FeF2 (P42/mnm, rutile type, 298 K) by measurement -> heat capacity 68 J/(mol K)
NbC0.847 (300 K) by measurement -> heat capacity 36 J/(mol K)
Pb2SiO4 (298 K) by measurement -> heat capacity 137 J/(mol K)
HgS (black, 298 K) by measurement -> heat capacity 50 J/(mol K)
K by measurement -> heat capacity 29 J/(mol K)
RbF (298.15 K) by measurement -> heat capacity 51 J/(mol K)
AlN (300 K) by measurement -> heat capacity 30 J/(mol K)
Co by measurement -> heat capacity 25 J/(mol K)